Laboratory data

- GaP (donor, P site, for Se, 2 K): defect level below the conduction band (experimental) 105 meV
- CuInSe2 (chalcopyrite, donor, for In on Cu antisite): defect level below the conduction band (experimental) 20 meV
- GaN (donor, for Si): defect level below the conduction band (experimental) 30.19 meV
- Si (double donor, substitutional, ionisation of S+, for S): defect level below the conduction band (experimental) 613.6 meV
- Si (donor, valley-orbit split 1s(T2) state, not ground state, for Sb): defect level below the conduction band (experimental) 32.9 meV
- Si (donor, excited state 2p0, for Sb): defect level below the conduction band (experimental) 11.6 meV
- GaAs (donor, on Ga site, for Ge): defect level below the conduction band (experimental) 5.9 meV
- Al0.33Ga0.67As (film, apparent thermal emission activation energy, Se-doped MOVPE layer, for EL2): defect level below the conduction band (experimental) 1220 meV
- Si (donor, for Sb): defect level below the conduction band (experimental) 42.74 meV
- SiC (cubic, donor, B-doped sample, for N): defect level below the conduction band (experimental) 55 meV
- GaP (donor, interstitial site A, for Li): defect level below the conduction band (experimental) 58 meV
- GaAs (shallow donor, 1S-2P energy plus calculated 2P binding, for Si): defect level below the conduction band (experimental) 5.839 meV
- SiC (F-43m, 3C, donor, for N): defect level below the conduction band (experimental) 53.6 meV
- SiC (6H, donor, quasi-cubic k2 site, for N): defect level below the conduction band (experimental) 145 meV
- SiC (P63mc, 4H, donor, for N): defect level below the conduction band (experimental) 50 meV
- CdS (donor, interstitial, for Li): defect level below the conduction band (experimental) 28 meV
- Si (apparent activation energy of electron emission, rounded, n-type float-zone, for carbon-hydrogen complex (CH)): defect level below the conduction band (experimental) 160 meV
- SiC (P63mc, 4H, donor, hexagonal-like site, for N): defect level below the conduction band (experimental) 66 meV
- GaN (P63mc, wurtzite, donor, for O): defect level below the conduction band (experimental) 33 meV
- Si (singly ionised pair donor, +/2+, 1s ground state, for Se-Se pair): defect level below the conduction band (experimental) 390 meV
- Si (double donor, substitutional, ionisation of neutral S0, for S): defect level below the conduction band (experimental) 302 meV
- Si (double donor, second donor level (+/++), optical, for Se): defect level below the conduction band (experimental) 593.2 meV
- InP (donor, In site, for Si): defect level below the conduction band (experimental) 7 meV
- GaP (isoelectronic trap, electron binding energy, ground state, for N-N pair, NN1 (110)): defect level below the conduction band (experimental) 120 meV
- Al0.5Ga0.5As (film, deeper oxygen-related electron trap, acceptor-like, apparent emission activation energy, for O): defect level below the conduction band (experimental) 640 meV
- AlSb (donor, ground state, measured transition plus calculated 2p± binding energy, for Se): defect level below the conduction band (experimental) 146.5 meV
- ZnO (donor, hydrogen bound in oxygen vacancy, for H): defect level below the conduction band (experimental) 47 meV
- Si (assignment less definite, for aluminium-vacancy pair): defect level below the conduction band (experimental) 480 meV
- InP (acceptor, for Cr): defect level below the conduction band (experimental) 400 meV
- Si (double donor, neutral (0/+), ground state 1s(A1), isolated tetrahedral site, for Se): defect level below the conduction band (experimental) 306.63 meV
- Si (donor, ground state A1, for Sb): defect level below the conduction band (experimental) 42.7 meV
- ZnO (donor, H on O site, for H): defect level below the conduction band (experimental) 47 meV